Laboratory data

formula	bond length (experimental) [Å]
ICl2AlCl4 (monoclinic, terminal Cl in cation, for I-Cl)	2.275